Measured properties

- W (0 K): cohesive energy (measured) 8.74 eV per atom
- O2 (solid, at melting point, not 0 K): cohesive energy (measured) 2.6 eV per atom
- Rh (heat of sublimation to atoms): cohesive energy (measured) 5.8 eV per atom
- Li (heat of atomization): cohesive energy (measured) 1.61 eV per atom
- Zr (heat of sublimation): cohesive energy (measured) 6.34 eV per atom
- AgGaSe2: cohesive energy (measured) 3.651 eV per atom
- CaS: cohesive energy (measured) 4.85 eV per atom
- ZnO (P63mc, wurtzite): cohesive energy (measured) 3.76 eV per atom
- Fe (heat of sublimation at 298 K, 298 K): cohesive energy (measured) 4.2 eV per atom
- Re (standard enthalpy of sublimation): cohesive energy (measured) 7.955 eV per atom
- Kr (solid, heat of sublimation): cohesive energy (measured) 0.12 eV per atom
- Pd (Fm-3m, fcc): cohesive energy (measured) 3.89 eV per atom
- Rh (heat of sublimation): cohesive energy (measured) 5.98 eV per atom
- Fe2O3: cohesive energy (measured) 4.98 eV per atom
- Ru (heat of sublimation at 298 K, 298 K): cohesive energy (measured) 6.68 eV per atom
- TaC (Fm-3m, NaCl type): cohesive energy (measured) 8.46 eV per atom
- KF (Fm-3m, NaCl type): cohesive energy (measured) 3.81 eV per atom
- Mg (heat of sublimation at 298 K, 298 K): cohesive energy (measured) 1.56 eV per atom
- Sb2S3: cohesive energy (measured) 3.12 eV per atom
- Ta (heat of sublimation at 298 K, 298 K): cohesive energy (measured) 8.12 eV per atom
- Ir (binding energy of kink site atoms): cohesive energy (measured) 6.94 eV per atom
- S (standard sublimation enthalpy): cohesive energy (measured) 2.87 eV per atom
- Te (experimental): cohesive energy (measured) 2.23 eV per atom
- Sn: cohesive energy (measured) 3.13 eV per atom
- C: cohesive energy (measured) 7.37 eV per atom
- Fe (standard sublimation enthalpy): cohesive energy (measured) 4.31 eV per atom
- Al: cohesive energy (measured) 3.3 eV per atom
- Mo (sublimation heat at 300 K, 300 K): cohesive energy (measured) 6.83 eV per atom
- Sb2O3 (0 K): cohesive energy (measured) 4.0547 eV per atom
- Ta (heat of sublimation): cohesive energy (measured) 8.1 eV per atom
- Ba (heat of sublimation): cohesive energy (measured) 1.8099 eV per atom
- Er (0 K): cohesive energy (measured) 3.3 eV per atom